Reported measurements

Task: give the experimental result for In2O3 (film, 5.2e+20 carriers per cm³, Mo-doped, sputtered film).
Answer: electron mobility 20 cm²/(V s)

Q: What electron mobility has been measured for ZnO (film, 1.4e+19 carriers per cm³, Sb-doped, 1 at.% Sb target, 5e-2 mbar O2, Hall, 298 K)?
A: 21 cm²/(V s).

Task: give the experimental result for Si (intrinsic, high purity, 298 K).
Answer: electron mobility 1300 cm²/(V s)

Q: What electron mobility has been measured for GaAs (low-field)?
A: 8500 cm²/(V s).

Q: What electron mobility has been measured for CdTe (n-type, maximum versus temperature, impurity-limited below, Hall, 170 K)?
A: 1200 cm²/(V s).

Task: give the experimental result for ZnO (film, 5e+20 carriers per cm³, approximate, spray-pyrolysed polycrystalline film, grain-boundary limited).
Answer: electron mobility 15 cm²/(V s)

Task: give the experimental result for GaN (P63mc, wurtzite).
Answer: electron mobility 1300 cm²/(V s)

Task: give the experimental result for InP (6.8e+15 carriers per cm³, undoped, n-type, LEC-grown, Hall).
Answer: electron mobility 4090 cm²/(V s)

Task: give the experimental result for GaN (film, 1e+19 carriers per cm³, undoped n-type, residual impurities, approximate).
Answer: electron mobility 60 cm²/(V s)

Q: What electron mobility has been measured for GaAs (Si-diffused surface layer, compensated, annealed 1000 C 10.5 s, sheet density 1.04e14 cm-2, Hall)?
A: 848 cm²/(V s).

Q: What electron mobility has been measured for CdGa2Se4 (Au-doped, under 1000 lux illumination, 293 K)?
A: 17 cm²/(V s).

Task: give the experimental result for SiC (P63mc, 4H, doping 1e16 cm-3).
Answer: electron mobility 1000 cm²/(V s)

Task: give the experimental result for GaAs (film, semi-insulating, MBE grown at 420 C, as-grown, Hall, 298 K).
Answer: electron mobility 5900 cm²/(V s)

Q: What electron mobility has been measured for InP (1.6e+15 carriers per cm³, n-type, Fe-doped, partly compensated, LEC-grown, Hall, 77 K)?
A: 23500 cm²/(V s).

Task: give the experimental result for Si (donor doping 1e17 cm-3, 300 K).
Answer: electron mobility 800 cm²/(V s)

Task: give the experimental result for InP (2.3e+07 carriers per cm³, Fe-doped semi-insulating).
Answer: electron mobility 2900 cm²/(V s)

Q: What electron mobility has been measured for Na (Hall, 298 K)?
A: 48 cm²/(V s).

Task: give the experimental result for Mg2Sn (298 K).
Answer: electron mobility 300 cm²/(V s)

Task: give the experimental result for Bi2Te3 (polycrystal, 6.9e+19 carriers per cm³, n-type, 48.0 wt% Te, 293 K).
Answer: electron mobility 138 cm²/(V s)

Q: What electron mobility has been measured for ZnO (undoped, resistivity 10-100 ohm cm)?
A: 220 cm²/(V s).

Q: What electron mobility has been measured for KBr (100 K)?
A: 100 cm²/(V s).

Q: What electron mobility has been measured for ZnO (film, 1e+16 carriers per cm³, undoped, laser MBE, Hall, 298 K)?
A: 300 cm²/(V s).

Q: What electron mobility has been measured for Ge (low field, without impurity scattering, 300 K)?
A: 3790 cm²/(V s).

Q: What electron mobility has been measured for PbS (purest material, drift, 300 K)?
A: 600 cm²/(V s).